Nd (cubic, high-temperature phase, stable above 868 C) was studied experimentally, and its density equals 6.8 g/cm³. As measured, SiO2 (specific gravity of silica sand grains) is found to have a density of 2.65 g/cm³. As measured, PBr5 is found to have a density of 3.6 g/cm³. Rb6Mo24Se26 (R-3, X-ray density from lattice parameters) was studied experimentally, and its density equals 6.06 g/cm³. As measured, Pb9Cu8Ag3Cl21(OH)16(H2O) (I4/mmm, boleite, X-ray density from cell) is found to have a density of 5.1 g/cm³. As measured, Cr2O3 (theoretical density) is found to have a density of 5.22 g/cm³. CoF2(H2O)4 (298 K) was studied experimentally, and its density equals 2.192 g/cm³. Cd (distorted hcp) was studied experimentally, and its density equals 8.64 g/cm³.